Reported measurements

composition & method & band gap [eV] \\
\hline
AgInTe2 (I-42d, chalcopyrite, thermal gap, at 0 K, 0 K) & experiment & 0.95 \\
Zn2In2O5 (film, polycrystalline conducting film, sputtered at 350 °C) & experiment & 2.9 \\
Ba4Ge3Se9Br2 (hexagonal) & experiment & 2.6 \\
AgCl (cubic) & experiment & 3.0 \\